{"formula": "Sr", "source": "experimental", "longitudinal speed of sound [km/s]": 2.7}